The conduction band of Na8Pb2(Ge2S6)2 lies 2.43 eV above its valence band.

For nickel disulfide, Eg = 0.27 eV.